Laboratory data

As measured, W2C (hexagonal, theoretical density, approximate) is found to have a density of 17.3 g/cm³.
As measured, Dy (298 K) is found to have a density of 8.35 g/cm³.
Fe8.91Ni0.25S10 (C2, pyrrhotite-5C, X-ray density, 100 K) was studied experimentally, and its density equals 4.755 g/cm³.
As2O3 (amorphous) was studied experimentally, and its density equals 3.7 g/cm³.
(NH4)3Rh(NO2)6 was studied experimentally, and its density equals 2.214 g/cm³.
As measured, LiAlB14 (Imma, MgAlB14 type, directly measured density; slightly off-stoichiometric) is found to have a density of 2.46 g/cm³.
As measured, NaF (Fm-3m, rock salt, X-ray density) is found to have a density of 2.804 g/cm³.
Ag (native silver mineral) was studied experimentally, and its density equals 10.5 g/cm³.
Ca4Al6Si6O24CO3 (meionite, specific gravity) was studied experimentally, and its density equals 2.78 g/cm³.
Mg2Ge (Fm-3m, cubic) was studied experimentally, and its density equals 3.09 g/cm³.
As measured, CuYPbSe3 (orthorhombic, calculated from X-ray cell) is found to have a density of 6.9279 g/cm³.
As measured, K2Cr2O7 (277 K) is found to have a density of 2.69 g/cm³.